[lab-measured] NbSe3 (P21/m, NbSe3 type, monoclinic, Nb III-Se(9), prism base, for Nb-Se): bond length = 2.657 Å
[lab-measured] Mo42Ge58 (amorphous, from Ge edge, for Ge-Mo, 298 K): bond length = 2.56 Å
[lab-measured] MnP4 (monoclinic 8-layer (8L), average, P atoms with three P neighbours, for P-P): bond length = 2.224 Å
[lab-measured] Cu7S4 (anilite, Cu(3) site, shortest, for Cu-S): bond length = 2.3 Å